Table 5. Band gap of some solids
Material	$E_g$ (eV)
Zn₅In₂S₈	2.84
In₂O₃(ZnO)₃	2.6